Measured properties

Researchers measured ZnSe (infrared transmission band) and found that its refractive index is 2.4. When Cs4CaV10O28(H2O)12 (at 589 nm, middle principal value) is measured, the refractive index is 1.83. When MgF2 (at 5000 nm, along c) is measured, the refractive index is 1.3487. Researchers measured Zn0.84Mg0.16SO4(H2O)4 (at 589 nm, boyleite, middle principal value) and found that its refractive index is 1.531. Researchers measured NaFe(SO4)2(H2O)6 (at 589 nm, amarillite, greatest principal value) and found that its refractive index is 1.591. When K (film, at 404.7 nm, evaporated) is measured, the refractive index is 0.12. When Na2SO4(H2O)10 (at 589 nm, mirabilite, greatest principal value) is measured, the refractive index is 1.398. When K (at 546 nm, bulk, measured behind glass) is measured, the refractive index is 0.06. When CaSiO3 (at 589 nm, wollastonite, mean index of biaxial crystal) is measured, the refractive index is 1.635. Researchers measured CaTiSiO5 (sphene, red light, middle principal value) and found that its refractive index is 1.903. Researchers measured Sr5(PO4)3F (at 589 nm, along c) and found that its refractive index is 1.619. Researchers measured KCo(NH3)2(NO2)4 (at 589 nm, orthorhombic, middle principal value) and found that its refractive index is 1.713. When Mg2SiO4 (at 589 nm, forsterite, cobalt-doped, least principal value) is measured, the refractive index is 1.635. Researchers measured CsTb(SO4)2(H2O)4 (P21/c, at 435 nm, middle principal value) and found that its refractive index is 1.55. When Al4C3 (at 589 nm, hexagonal, in the basal plane) is measured, the refractive index is 2.7. When LiNbO3 (at 4000 nm, along c) is measured, the refractive index is 2.0553. When Cs2Fe(SO4)2(H2O)6 (at 589 nm, least principal value, 298 K) is measured, the refractive index is 1.5003. When BaAl12O19 (at 589 nm, hexagonal, along c) is measured, the refractive index is 1.694. Researchers measured LiInS2 (at 10600 nm, greatest principal value) and found that its refractive index is 2.0609. When MgAlBO4 (Pnma, at 589 nm, sinhalite, middle principal value) is measured, the refractive index is 1.7. When CaSO4 (visible region) is measured, the refractive index is 1.57. Researchers measured LiF (infrared, near transmission peak) and found that its refractive index is 1.35. Researchers measured KAl2(AlSi3O10)(OH)2 (at 589 nm, muscovite, natural pink muscovite, minor Fe, Mn, Li, Rb, F, least principal value) and found that its refractive index is 1.555. Researchers measured Y3Al5O12 (Ia-3d, at 1064 nm, garnet) and found that its refractive index is 1.82. When Ca2Al2SiO7 (P-421m, at 589 nm, gehlenite, along c) is measured, the refractive index is 1.658. Researchers measured (NH4)3NbO8 (greatest principal value) and found that its refractive index is 1.63. When BaTiO3 (tetragonal perovskite (4mm), along c) is measured, the refractive index is 2.424. When Rb2CrO4 (at 589 nm, middle principal value, 298 K) is measured, the refractive index is 1.71. Researchers measured Ge45Se55 (film, at 10000 nm) and found that its refractive index is 2.85. Researchers measured K2Ni(SO4)2(H2O)6 (at 589 nm, middle principal value) and found that its refractive index is 1.4916. Researchers measured P2O5 (at 589 nm, uniaxial form, along c) and found that its refractive index is 1.624. Researchers measured CaMg0.97Fe0.03(CO3)2 (R-3, at 589 nm, dolomite, in the basal plane) and found that its refractive index is 1.683.